Reported measurements

| composition | density [g/cm³], lab-measured |
|---|---|
| Ru (given as specific gravity, 293 K) | 12.2 |
| Zn3(AsO4)2(H2O)8 (köttigite, given as specific gravity) | 3.33 |
| Gd2S3 (type A) | 6.16 |
| BaSO4 (barite, printed as specific gravity) | 4.5 |
| Fe | 7.9 |
| Pt2Al3 (phase stable below 1794 K) | 9.862 |
| (NH4)MgPO4(H2O) (dittmarite) | 2.19 |
| CuIn3Te5 (F-43m, sphalerite, directly measured, not X-ray) | 5.94 |